Laboratory data

composition & method & electron mass [m_e] \\
\hline
GaAs (band edge) & experiment & 0.066 \\
InSb (298 K) & experiment & 0.014 \\
GaP (298 K) & experiment & 0.35 \\
InSb (n-type, approximate) & experiment & 0.013 \\
Si (density-of-states, all 6 valleys combined, 300 K) & experiment & 1.1 \\
PbTe (from low-temperature measurements, longitudinal) & experiment & 0.24 \\
KI (Fm-3m, rock salt, polaron mass) & experiment & 0.54 \\
GaAs (band edge) & experiment & 0.067 \\